## Eu (at 4000 nm, smooth surface, 298 K)
Lab-measured results
reflectance: 74 %

## Cr2O3 (at 589 nm, eskolaite, in the basal plane)
Lab-measured results
reflectance: 19.8 %

## Al (at 193 nm)
Lab-measured results
reflectance: 93 %

## CoS2 (Pa-3, at 496 nm, pyrite type)
Lab-measured results
reflectance: 34 %

## Ag1.18Cu0.82S (at 700 nm, mckinstryite, R1, polished section)
Lab-measured results
reflectance: 22.9 %

## CuFe2S3 (at 546 nm, cubic cubanite)
Lab-measured results
reflectance: 35 %

## PdNiAs (at 440 nm, majakite)
Lab-measured results
reflectance: 47.4 %

## Au (film, at 10000 nm)
Lab-measured results
reflectance: 98.4 %

## Fe2O3 (maghemite, white light, natural mineral, mean value)
Lab-measured results
reflectance: 25 %

## Si (at 80000 nm, polished surface, 298 K)
Lab-measured results
reflectance: 29 %

## Ag (film, at 600 nm, chemically deposited, normal incidence)
Lab-measured results
reflectance: 92.6 %

## Na (film, at 600 nm, 298 K)
Lab-measured results
reflectance: 97.1 %

## Os (polycrystal, at 12398 nm)
Lab-measured results
reflectance: 99.4 %

## CuNiSbS3 (P212121, at 580 nm, lapieite, R1, polished section)
Lab-measured results
reflectance: 34.3 %

## Cr (film, at 582 nm)
Lab-measured results
reflectance: 55.1 %

## Ag (film, at 1200 nm, fresh film, approximate average)
Lab-measured results
reflectance: 96 %